Experimental results

formula, source, linear thermal expansion coefficient [10⁻⁶/K]
"Fe (Im-3m, α, 100 K)", measured, 5.6
"Y3Al5O12 (Ia-3d, along [110])", measured, 7.7
"ZrSiO4 (I41/amd, zircon, 293 to 1273 K)", measured, 4
"La2Mg3(NO3)12(H2O)24 (trigonal, along c, 300 K)", measured, 99